[measured] Ar (solid, 70 K): density = 1664 kg/m³